Measurements on CdSe (constant electric field, 298 K) yield an elastic constant C33 of 84 GPa.

Measurements on CaMoO4 (I41/a, powellite, 298 K) yield an elastic constant C33 of 127 GPa.

Measurements on Li2B4O7 yield an elastic constant C33 of 54 GPa.

By experiment, one obtains for La2CuO4 (orthorhombic, axis 3 normal to Cu-O planes; in-plane axes 1 and 2 not distinguished, 297 K) an elastic constant C33 of 200 GPa.

By experiment, one obtains for AlN (hexagonal (6mm)) an elastic constant C33 of 395 GPa.

By experiment, one obtains for CdS (hexagonal, constant electric field) an elastic constant C33 of 94 GPa.

Measurements on CdS yield an elastic constant C33 of 94 GPa.

By experiment, one obtains for KH2PO4 (293 K) an elastic constant C33 of 56 GPa.

Measurements on Al2O3 (R-3c, sapphire (corundum), 298 K) yield an elastic constant C33 of 497 GPa.

By experiment, one obtains for FeGe2 (tetragonal, 293 K) an elastic constant C33 of 249 GPa.

Measurements on Al2O3 (R-3c, corundum, 600 K) yield an elastic constant C33 of 489 GPa.

By experiment, one obtains for ZnO (P63mc, zincite, 298 K) an elastic constant C33 of 218 GPa.

Measurements on Zn (P63/mmc, hcp, 295 K) yield an elastic constant C33 of 64 GPa.

Measurements on GaS (P63/mmc, β) yield an elastic constant C33 of 36 GPa.

By experiment, one obtains for ZnO (P63mc, zincite, 298 K) an elastic constant C33 of 211 GPa.

Measurements on KC36 (stage 3, 298 K) yield an elastic constant C33 of 35 GPa.